Experimental results

Experiments find that ZrO2 (ceramic, 298 K) has a thermal conductivity of 1.9693 W/(m K).

Experiment gives Ti (commercial purity) a thermal conductivity of 16.3 W/(m K).

Experiments find that Bi (298 K) has a thermal conductivity of 8.38 W/(m K).

Experiment gives Se (gray (trigonal), along c, 298 K) a thermal conductivity of 4.52 W/(m K).

Experiment gives C (graphite, 1273 K) a thermal conductivity of 62.7 W/(m K).

Experiments find that Ge (298 K) has a thermal conductivity of 58.6 W/(m K).

Experiments find that Ag (291 K) has a thermal conductivity of 406 W/(m K).

Experiment gives Cu0.9726Sn0.0274 (polycrystal, 5 wt% Sn) a thermal conductivity of 79.7 W/(m K).

Experiment gives BeO (99.5% beryllia, 298 K) a thermal conductivity of 197 W/(m K).

Experiment gives H2O (P63/mmc, ice Ih, 243.15 K) a thermal conductivity of 2.476 W/(m K).

Experiment gives Mg a thermal conductivity of 163 W/(m K).

Experiment gives Ba(OH)2(H2O)8 (296 K) a thermal conductivity of 1.255 W/(m K).

Experiment gives N2 (solid, 5 K) a thermal conductivity of 4.35 W/(m K).

Experiment gives Be (polycrystal, 298 K) a thermal conductivity of 172 W/(m K).

Experiments find that GdVO4 (along c, 91 K) has a thermal conductivity of 44 W/(m K).

Experiments find that TiN (ceramic, cubic) has a thermal conductivity of 29.1 W/(m K).